## BaMnO2.65 (P63/mmc, 4H)
Lab-measured results
unit cell: a = 5.68 Å, c = 9.36 Å

## AgZn (ξ (Bb))
Lab-measured results
unit cell: a = 7.64 Å, c = 2.82 Å

## Co2MnSn (Fm-3m, film, L2_1 Heusler, 100 nm film, (110) textured, on Au seed layer)
Lab-measured results
unit cell: a = 6 Å

## VO (Fm-3m, NaCl type)
Lab-measured results
unit cell: a = 4.05 Å

## WF6 (powder, cubic, high-temperature form)
Lab-measured results
unit cell: a = 6.28 Å

## La0.66Sr0.33MnO3 (film, pseudocubic perovskite, out-of-plane, 500 A epitaxial film under tensile strain on BaTiO3(001), pseudocubic cell, 298 K)
Lab-measured results
unit cell: c = 3.84 Å

## RbH2PO4 (ferroelectric, 145 K)
Lab-measured results
unit cell: a = 10.7 Å, b = 10.79 Å, c = 7.26 Å

## CdTl2SnTe4 (tetragonal)
Lab-measured results
unit cell: a = 8.43 Å, c = 7.22 Å